{"formula": "U (polycrystal, α, 99.86% pure, rolled strip annealed 8 h at 600 °C, 273 K)", "source": "measured", "resistivity [μΩ cm]": 28.3}
{"formula": "Sb (273 K)", "source": "measured", "resistivity [μΩ cm]": 39}